Reported measurements

According to lab measurements, Nb (Richardson work function, not temperature-corrected) has a work function of 4 eV.

In the laboratory, YB6 (apparent (Richardson) work function) shows a work function of 2.2 eV.